Cs2CdSn3Se8 is a semiconductor whose forbidden gap is around 2.16 eV.

Cd3Mg is a metal (E_g = 0 eV).